Measured properties

| compound | heat capacity [J/(mol K)], experimental |
|---|---|
| TiO2 (273 to 373 K) | 59.64 |
| Fe (mean over 0-100 C, 273 to 373 K) | 25.9 |
| Cu0.581Ni0.419 (tabulated as constant-volume specific heat, 300 K) | 25.2 |
| Si (mean over 0 to 100 C, 273 to 373 K) | 20.6 |
| Cu (labelled as constant-volume specific heat, 300 K) | 24.5 |
| PbS (Fm-3m, NaCl type, 300 K) | 47.8 |
| RbCl (298 K) | 52.21 |
| CsI (298 K) | 51.55 |
| KSCN (298 K) | 88.53 |
| K8Si46 (type-I clathrate, 298 K) | 1159.6 |
| Al (mean over 0 to 100 C, 273 to 373 K) | 24.2 |
| Al2(SO4)3(H2O)17 (307 K) | 959 |
| Li (mean over temperature range, 273 to 292 K) | 24.3 |
| As2S3 (amorphous, glass) | 116 |
| Zn (298 K) | 25.03 |
| Fe7S8 (mean over 0-100 C, 273 to 373 K) | 411 |
| LiYF4 | 136 |
| W (technically pure, 298 K) | 25.2 |
| C (Fd-3m, diamond, 298 K) | 6.23 |
| LiBr (298 K) | 49.8 |
| C (graphite, 300 K) | 8.53 |
| Mg (mean over 0-100 C, 273 to 373 K) | 24.93 |
| NaBr (fcc, 298 K) | 51.4 |
| CaCO3 (291 K) | 79.5 |
| LiCl (298 K) | 50 |
| Pd | 26.3 |
| Na2Mo2O7 (296.41 K) | 217 |
| Cu0.9726Sn0.0274 (polycrystal, 5 wt% Sn) | 24 |
| NiS | 48.66 |
| Sn (white, tetragonal, 298 K) | 27.112 |
| Li (298 K) | 24.74 |
| KCl (fcc, 298 K) | 51.3 |